Values from experiment

CaCu3Fe4O12 | measured | magnetic order ferrimagnetic
UIrGe (Pnma, TiNiSi type) | measured | magnetic order antiferromagnetic